Measured properties

Li2AlGe (cubic) by measurement -> unit cell a = 6.16 Å
Dy3Fe27.4Cr1.6 (Nd3(Fe,Ti)29 type) by measurement -> unit cell a = 10.556 Å, b = 8.475 Å, c = 9.655 Å
Al4Si3C6 (12H) by measurement -> unit cell a = 3.225 Å, c = 31.775 Å
Sc15C19 (P-421c, Sc15C19 type, tetragonal) by measurement -> unit cell a = 7.5 Å, c = 15 Å
BaCrO3 (R-3m, 9R) by measurement -> unit cell a = 5.62 Å
La(Ni0.5Ru0.5)O3 (perovskite type) by measurement -> unit cell a = 7.9 Å
Be3P2 (Ia-3, D5_3 (bixbyite type)) by measurement -> unit cell a = 10.17 Å
DyFe3H3.0 by measurement -> unit cell a = 5.31 Å, c = 26.59 Å